Measured properties

## AgBr (photoelectrons)
Measured results
electron mobility: 50 cm²/(V s)

## Ga2O3 (C2/m, film, 4.8e+17 carriers per cm³, β, n-type, Si-doped, heteroepitaxial on 6° off-axis sapphire, Hall, 298 K)
Measured results
electron mobility: 107 cm²/(V s)

## BaSnO3 (n-type)
Measured results
electron mobility: 150 cm²/(V s)

## CeO2 (thermally activated hopping, 1273 K)
Measured results
electron mobility: 0.0081 cm²/(V s)